Measured properties

[measured] Co2FeAl (Fm-3m, L2_1): unit cell = a = 5.73 Å
[measured] Er2Si2O7 (monoclinic, unique axis c setting): unit cell = a = 4.683 Å, b = 5.556 Å, c = 10.79 Å
[measured] YBa2Cu3O6.9 (orthorhombic): unit cell = a = 3.813 Å, b = 3.883 Å, c = 11.66 Å
[measured] UHg3: unit cell = a = 3.33 Å, c = 4.89 Å
[measured] Li0.915Fe1.25V0.835O4 (Fd-3m, spinel): unit cell = a = 8.315 Å
[measured] Na2CrO4 (form II): unit cell = a = 5.862 Å, b = 9.251 Å, c = 7.145 Å
[measured] Ba(In0.5U0.5)O2.75 (Fm-3m, (NH4)3FeF6 structure (ordered perovskite)): unit cell = a = 8.551 Å
[measured] Cs2LiGa3F12 (R-3m): unit cell = a = 7.23 Å, c = 17.63 Å
[measured] KMnF3 (perovskite): unit cell = a = 4.182 Å
[measured] YbNi2Sn (Fm-3m, MnCu2Al type): unit cell = a = 6.355 Å
[measured] W2P (hexagonal): unit cell = a = 6.192 Å, c = 6.794 Å
[measured] RuGe (P213, FeSi type): unit cell = a = 4.846 Å
[measured] BaZrO3: unit cell = a = 4.193 Å
[measured] Ag3Pb2Sb3S8 (cubic): unit cell = a = 5.76 Å
[measured] Ca5(PO4)2(SiO4): unit cell = a = 6.74 Å, b = 15.51 Å, c = 10.13 Å
[measured] NH4CuTiF7(H2O)4 (P4/n): unit cell = a = 7.671 Å, c = 8.271 Å
[measured] PbFe(OH)(AsO4) (gabrielsonite): unit cell = a = 7.86 Å, b = 8.62 Å, c = 5.98 Å
[measured] Bi9Fe5Ti3O27 (orthorhombic): unit cell = a = 5.491 Å, b = 5.502 Å, c = 76.2 Å
[measured] ErP5O14 (type III): unit cell = a = 8.712 Å, b = 12.68 Å, c = 8.919 Å
[measured] BaO2 (I4/mmm, C11, tetragonal): unit cell = a = 3.816 Å, c = 6.851 Å
[measured] SmNi9In2 (YNi9In2 type): unit cell = a = 8.236 Å, c = 4.83 Å
[measured] ZrMo2H3.98 (I41/a, tetragonal, hydrogen content estimated from cell volume): unit cell = a = 5.603 Å, c = 8.081 Å
[measured] Zn1.35Mn1.3Sn0.35O4 (I41/amd, hausmannite type, tetragonal, body-centred tetragonal cell): unit cell = a = 5.85 Å, c = 9.003 Å
[measured] Y3Fe5O12 (Ia-3d, garnet, 1173 K): unit cell = a = 12.49 Å